Reported measurements

NaF (rounded to one decimal, opacifier crystals in glaze) by measurement -> refractive index 1.3
Ca2Zn4Fe8(PO4)9(OH)9(H2O)16 (at 589 nm, jungite, greatest principal value) by measurement -> refractive index 1.664
CaZrSi2O7 (C2, at 589 nm, gittinsite, natural, middle principal value) by measurement -> refractive index 1.736
LiNbO3 (at 750 nm, in the basal plane) by measurement -> refractive index 2.2632
YAlO3 (Ce-doped scintillator) by measurement -> refractive index 1.95
RbI (at 2000 nm, cubic) by measurement -> refractive index 1.615
Te (at 28000 nm, trigonal (32), in the basal plane, 293 K) by measurement -> refractive index 4.71
LiAlSi2O6(H2O) (at 589 nm, bikitaite, natural mineral, middle principal value) by measurement -> refractive index 1.52
SiO2 (amorphous, average index) by measurement -> refractive index 1.46
SiO2 (amorphous, at 97.2 nm, 298 K) by measurement -> refractive index 1.372
MgSeO4(H2O)6 (at 656 nm, middle principal value) by measurement -> refractive index 1.4864
Li2SO4 (at 589 nm, only one index listed) by measurement -> refractive index 1.465
KNO2 (R-3m, at 589 nm, in the basal plane) by measurement -> refractive index 1.466
SiO2 (at 589 nm, cristobalite (tetragonal), along c) by measurement -> refractive index 1.484
CaF2 (Fm-3m, at 589 nm, fluorite, mineral, isotropic) by measurement -> refractive index 1.43
CoCO3 (at 589 nm, spherocobaltite, along c) by measurement -> refractive index 1.6